Table 6. Bandgap of some solids
Material	E_g (eV)
UCoSn	0
uranium dialuminide (UAl₂)	0
V₂GeC	0
divanadium pentoxide	2.24